{"formula": "Y3Al1.35Fe3.65O12 (garnet)", "source": "measured", "Curie temperature [°C]": 136}
{"formula": "PtFe (P4/mmm, film, CuAu(I) type, extrapolated, ordered (001) film)", "source": "measured", "Curie temperature [°C]": 430}
{"formula": "Fe (99.95% purified iron)", "source": "measured", "Curie temperature [°C]": 770}
{"formula": "Fe54.5Pt45.5 (film)", "source": "measured", "Curie temperature [°C]": 455}
{"formula": "Fe0.651Ni0.349 (fcc)", "source": "measured", "Curie temperature [°C]": 250}
{"formula": "BaFe12O19 (ceramic, isotropic magnet)", "source": "measured", "Curie temperature [°C]": 450}